As measured, U (P42nm, β, tetragonal, 973 K) is found to have a unit cell of a = 10.75 Å, c = 5.65 Å.

MnTb2S4 (orthorhombic) was studied experimentally, and its unit cell equals a = 12.63 Å, b = 12.76 Å, c = 3.78 Å.

Fe3C (orthorhombic) was studied experimentally, and its unit cell equals a = 4.52 Å, b = 5.09 Å, c = 6.74 Å.

As measured, CsNd(PO3)4 (I-43d, β) is found to have a unit cell of a = 15.23 Å.